Reported measurements

Q: What formation enthalpy has been measured for Mg3N2 (298 K)?
A: -461 kJ/mol.

Q: What formation enthalpy has been measured for AgCl (cerargyrite, 298 K)?
A: -127 kJ/mol.

Task: give the experimental result for CrN (298 K).
Answer: formation enthalpy -125 kJ/mol

Q: What formation enthalpy has been measured for CaHPO4(H2O)2 (monoclinic)?
A: -2400 kJ/mol.

Q: What formation enthalpy has been measured for ZrN (298 K)?
A: -344 kJ/mol.

Q: What formation enthalpy has been measured for KAlSi1.81O5.62(H2O)1.69 (merlinoite, 298.15 K)?
A: -3360 kJ/mol.